PdSi (orthorhombic) by measurement -> unit cell a = 5.599 Å, b = 3.381 Å, c = 6.133 Å
UO2 (294 K) by measurement -> unit cell a = 5.471 Å
Ba(Cr0.5U0.5)O3 (perovskite, (NH4)3FeF6 type) by measurement -> unit cell a = 8.297 Å
LaNi4.5Al0.5 (P6/mmm, CaCu5 type) by measurement -> unit cell c = 4.032 Å
AlSr2Ca1.5Y0.5Cu3O9 (tetragonal) by measurement -> unit cell a = 3.836 Å, c = 14.405 Å
Ce3In (Pm-3m, ordered Cu3Au type) by measurement -> unit cell a = 5.001 Å
KTaO3 (E2_1 (perovskite type), listed as cubic) by measurement -> unit cell a = 3.99 Å
La1.9Ca1.1Cu2O6.02 (Sr3Ti2O7 type, tetragonal, annealed in O2) by measurement -> unit cell a = 3.825 Å, c = 19.404 Å
CoSO4 (H0_9 type) by measurement -> unit cell b = 6.71 Å
SrRh2 (Fd-3m, MgCu2 type, sintered under argon) by measurement -> unit cell a = 7.695 Å
AlP (synthesised from stoichiometric elements) by measurement -> unit cell a = 5.463 Å
Li0.12Na0.88Ta0.4Nb0.6O3 (ceramic, orthorhombic P21ma, initial ceramic, coexisting with R3c phase) by measurement -> unit cell a = 5.507 Å, b = 7.751 Å, c = 5.483 Å